Laboratory data

Experiments find that LiNbO3 (r51, 298 K) has a Pockels coefficient of 28 pm/V. Experiment gives LiNbO3 (at 550 nm, r33, 300 K) a Pockels coefficient of 30.8 pm/V. Experiment gives KNbO3 (at 632.8 nm, r13, unclamped) a Pockels coefficient of 33.5 pm/V. Experiment gives KH2PO4 (at 546.1 nm, r63, clamped, 298 K) a Pockels coefficient of -9.7 pm/V. Experiments find that ZnS (F-43m, at 650 nm, zincblende, r41, unclamped) has a Pockels coefficient of 2.1 pm/V. Experiments find that ZnS (zincblende, r41, unclamped) has a Pockels coefficient of 1.5 pm/V. Experiments find that LiNbO3 (at 633 nm, trigonal 3m, r22, clamped) has a Pockels coefficient of 3.4 pm/V. Experiment gives SiO2 (at 600 nm, quartz, r11) a Pockels coefficient of -0.47 pm/V. Experiment gives Pb0.92La0.08(Zr0.65Ti0.35)0.98O3 (ceramic, effective linear coefficient r_c) a Pockels coefficient of 612 pm/V. Experiment gives LiNbO3 (at 633 nm, trigonal (3m), r22, clamped) a Pockels coefficient of 3.4 pm/V. Experiments find that CdS (P63mc, at 10600 nm, wurtzite, rc, unclamped) has a Pockels coefficient of 5.5 pm/V. Experiment gives Sn2P2S6 (at 1313 nm, unclamped) a Pockels coefficient of 170 pm/V. Experiments find that Sr0.46Ba0.54Nb2O6 (r33, unclamped) has a Pockels coefficient of 180 pm/V. Experiment gives HgS (at 630 nm, point group 32, r11) a Pockels coefficient of 3.1 pm/V. Experiments find that LiIO3 (at 633 nm, r41, clamped) has a Pockels coefficient of 1.4 pm/V. Experiment gives KH2PO4 (at 633 nm, r63, unclamped) a Pockels coefficient of 11 pm/V.